formula	work function (measured) [eV]
Ni	5.1